Laboratory data

## Fe (polycrystal, alpha)
Lab-measured results
saturation magnetostriction: -7 10⁻⁶

## Fe2.82Ti0.18O4 (along [100], 290 K)
Lab-measured results
saturation magnetostriction: 47 10⁻⁶

## MnFe2O4 (spinel, along [100])
Lab-measured results
saturation magnetostriction: -31 10⁻⁶

## Fe85Al15 (polycrystal, directionally solidified, textured, zero applied stress)
Lab-measured results
saturation magnetostriction: 35 10⁻⁶

## Fe0.87Ga0.13 (along [100], 298 K)
Lab-measured results
saturation magnetostriction: 153 10⁻⁶

## Fe (bcc, approximate, near saturation, along [111])
Lab-measured results
saturation magnetostriction: -19 10⁻⁶

## Y2Co17 (polycrystal, 298 K)
Lab-measured results
saturation magnetostriction: 80 10⁻⁶

## Ni94.7Co0.4Sn4.9 (polycrystal, 90 K)
Lab-measured results
saturation magnetostriction: -23 10⁻⁶

## Fe0.879Si0.121 (6.5 wt% Si)
Lab-measured results
saturation magnetostriction: 0 10⁻⁶

## Fe70Cr8Si6B16 (amorphous, melt-quenched ribbon, 298 K)
Lab-measured results
saturation magnetostriction: 12 10⁻⁶

## Fe (rounded value, along [111], 298 K)
Lab-measured results
saturation magnetostriction: -21 10⁻⁶

## Mn0.40Fe2.60O4 (along [100], 293 K)
Lab-measured results
saturation magnetostriction: -6 10⁻⁶

## Ni93.5Co0.9W5.05 (polycrystal, 90 K)
Lab-measured results
saturation magnetostriction: -11.5 10⁻⁶

## Gd3Fe5O12 (Ia-3d, garnet, along [100], 78 K)
Lab-measured results
saturation magnetostriction: 4 10⁻⁶

## Fe (alpha, along [100])
Lab-measured results
saturation magnetostriction: 21 10⁻⁶

## Ni0.690Fe0.310 (cooled at 1.2 C/h, more nearly ordered, along [100], 298 K)
Lab-measured results
saturation magnetostriction: 20.9 10⁻⁶

## Fe3Al (Fe3Al-type ordered, annealed, ordered, along [100])
Lab-measured results
saturation magnetostriction: 90 10⁻⁶

## Ti0.18Fe2.82O4 (along [100], 173 K)
Lab-measured results
saturation magnetostriction: 92 10⁻⁶

## Fe80Ga20 (polycrystal, [001]-textured, directionally solidified, along texture direction, along [100])
Lab-measured results
saturation magnetostriction: 228 10⁻⁶

## Fe (bulk value, along [100])
Lab-measured results
saturation magnetostriction: 20 10⁻⁶

## Fe (bcc, along [100], 298 K)
Lab-measured results
saturation magnetostriction: 24 10⁻⁶